Reported measurements

Researchers measured YBa2Cu3O6.58 (ortho-II, transition width 8 K) and found that its superconducting temperature is 54 K. Researchers measured YBa2Cu3O7 (ceramic, slightly oxygen deficient, orthorhombic) and found that its superconducting temperature is 95 K. Researchers measured Ti0.506Zr0.494 (P63/mmc, α (equilibrium hcp), annealed) and found that its superconducting temperature is 1.08 K. When RhGe is measured, the superconducting temperature is 0.96 K. Researchers measured Bi2Sr2CaCu2O8 (Bi-2212, bulk material, approximate) and found that its superconducting temperature is 92 K. When V1.83Nb0.13Hf0.75 (Fd-3m, C15 (Laves phase)) is measured, the superconducting temperature is 10.4 K. When YbBa2Cu3O7 (orthorhombic 1-2-3, zero resistance) is measured, the superconducting temperature is 85.6 K. Researchers measured TlBa2CaCu2O7 (film, Tl-1212, onset, broad transition, on LaAlO3) and found that its superconducting temperature is 110 K.